Task: give the experimental result for NbO2 (tetragonal, 293 K).
Answer: elastic constant C13 171 GPa

Task: give the experimental result for Sb (trigonal, 293 K).
Answer: elastic constant C13 26 GPa

Task: give the experimental result for Co (hcp).
Answer: elastic constant C13 103 GPa

Task: give the experimental result for Tl (hexagonal, 300 K).
Answer: elastic constant C13 29 GPa

Q: What elastic constant C13 has been measured for Na3KAl4Si4O16 (nepheline, 298 K)?
A: 21 GPa.

Task: give the experimental result for Sn (I41/amd, β, 301 K).
Answer: elastic constant C13 37 GPa